{"formula": "KCa2Nb3O10 (Dion-Jacobson layered perovskite, average over six K-O bonds, for K-O)", "source": "lab-measured", "bond length [Å]": 2.78}
{"formula": "NiZr (crystalline compound, shortest Zr-Zr distance, for Zr-Zr)", "source": "lab-measured", "bond length [Å]": 3.26}
{"formula": "H2O (P63/mmc, ice I (hexagonal), between hydrogen-bonded molecules, for O-O, 98 K)", "source": "lab-measured", "bond length [Å]": 2.74}
{"formula": "LiNH2 (I-4, tetragonal, longer of two inequivalent N-H bonds, for N-H)", "source": "lab-measured", "bond length [Å]": 0.986}
{"formula": "Tl2Ba2CuO6.080 (Tl-2201, tetragonal, non-superconducting sample, for Cu-O)", "source": "lab-measured", "bond length [Å]": 1.9315}
{"formula": "BaTi0.96Ce0.04O3 (for Ba-O)", "source": "lab-measured", "bond length [Å]": 2.839}
{"formula": "UGa3 (for U-Ga)", "source": "lab-measured", "bond length [Å]": 2.99}
{"formula": "ReCl3 (metal-metal bond in Re3Cl9 cluster, for Re-Re)", "source": "lab-measured", "bond length [Å]": 2.49}